Experimental results

composition & method & activation energy of diffusion [kJ/mol] \\
\hline
Mg (polycrystal, for Zn, 740 to 893 K) & experiment & 119.7 \\